Reported measurements

Task: give the experimental result for Na2CO3.
Answer: refractive index 1.53

Q: What refractive index has been measured for CsBr (at 589 nm)?
A: 1.6987.

Q: What refractive index has been measured for K2FeSi3O8 (at 589 nm, approximate mean index)?
A: 1.575.

Task: give the experimental result for SiO2 (amorphous, at 589 nm, fused silica, 293 K).
Answer: refractive index 1.45

Q: What refractive index has been measured for (NH4)2SO4 (at 589 nm, middle principal value, 353 K)?
A: 1.5205.

Task: give the experimental result for MnF2 (at 589 nm, along c).
Answer: refractive index 1.501

Q: What refractive index has been measured for CuAl6(PO4)4(OH)8(H2O)4 (at 589 nm, turquoise, single listed value)?
A: 1.62.

Task: give the experimental result for CO2 (at 589 nm, solid).
Answer: refractive index 1.41

Q: What refractive index has been measured for S (at 589.3 nm, greatest principal value, 298 K)?
A: 2.2454.

Q: What refractive index has been measured for K2Cr2O7 (at 589 nm, lopezite, greatest principal value)?
A: 1.8197.

Q: What refractive index has been measured for Al (film, at 635.8 nm, evaporated in ultrahigh vacuum, unoxidized, composite data, 298 K)?
A: 1.39.

Q: What refractive index has been measured for Ca2V2O7(H2O)2.5 (at 589 nm, least principal value)?
A: 1.78.